CaSO4 (at 589 nm, anhydrite (insoluble, orthorhombic), least principal value) by measurement -> refractive index 1.6
NH4HSO4 (at 589 nm) by measurement -> refractive index 1.5
BaS (at 590 nm, thin-film databook value) by measurement -> refractive index 2.2
AgBr (at 670 nm) by measurement -> refractive index 2.2
CuB(OH)4Cl (P4/n, at 589 nm, bandylite, in the basal plane) by measurement -> refractive index 1.7
Ca2B6O11(H2O)5 (P21/c, at 589 nm, colemanite, middle principal value) by measurement -> refractive index 1.6
BaB2O4 (at 500 nm, β, in the basal plane, 298 K) by measurement -> refractive index 1.7
AgI (at 589 nm, α (hexagonal, iodyrite), along c) by measurement -> refractive index 2.2
SrSO4 (at 589 nm, celestine, middle principal value, 803 K) by measurement -> refractive index 1.6
Al11(PO4)9(OH)6(H2O)38 (at 589 nm, vashegyite) by measurement -> refractive index 1.5
CaCO3 (powder, average index, whiting filler) by measurement -> refractive index 1.6
YbF3 (at 14000 nm, probably evaporated film) by measurement -> refractive index 1.3